Experimental results

In the laboratory, Al2O3 (film, Al2O3 by plasma-enhanced ALD, with Ga2O3, Al2O3's edge is higher) shows a size of the conduction band offset of 1.5 eV.
According to lab measurements, AlN (with GaN) has a size of the conduction band offset of 2.1 eV.
In the laboratory, Si3N4 (amorphous, film, with Si, Si3N4's edge is higher) shows a size of the conduction band offset of 2.1 eV.
In the laboratory, HfO2 (film, with Si, HfO2's edge is higher) shows a size of the conduction band offset of 1.2 eV.
In the laboratory, Si (barrier from Si conduction band into thermal oxide conduction band, with SiO2, SiO2's edge is higher) shows a size of the conduction band offset of 3.2 eV.
In the laboratory, GaAs (GaAs Gamma minimum to AlAs X minimum, with AlAs, AlAs's edge is higher) shows a size of the conduction band offset of 0.2 eV.
According to lab measurements, GaSe (amorphous Ge on cleaved GaSe, with Ge) has a size of the conduction band offset of 0.55 eV.
In the laboratory, SiO2 (jet vapour deposited SiO2, with GaN, SiO2's edge is higher) shows a size of the conduction band offset of 2.3 eV.